Laboratory data

When SrTiO3 (perovskite) is measured, the melting point is 2060 °C.
Researchers measured SrAl2O4 and found that its melting point is 2015 °C.
When HNO3(H2O) (solid) is measured, the melting point is -37 °C.
When NaPO3 (soluble form of metaphosphate) is measured, the melting point is 627.6 °C.
Researchers measured InAsS3 (incongruent) and found that its melting point is 740 °C.
When Sb2Te4Ge (incongruent, peritectic) is measured, the melting point is 615 °C.
Researchers measured WF6 (cubic) and found that its melting point is 2 °C.
Researchers measured K3TaF7Cl and found that its melting point is 776 °C.
When NaMn2Cl5 (incongruent) is measured, the melting point is 441 °C.
Researchers measured H3PO4 and found that its melting point is 42 °C.
When NiSi2 (approximate) is measured, the melting point is 990 °C.
Researchers measured XeFSb2F11 and found that its melting point is 79 °C.
When K is measured, the melting point is 63.2 °C.
Researchers measured Na2SO4(H2O)10 (mirabilite, incongruent, to Na2SO4 + solution) and found that its melting point is 32.38 °C.
When KF(H2O)4 is measured, the melting point is 19 °C.
When NbBr5 is measured, the melting point is 254 °C.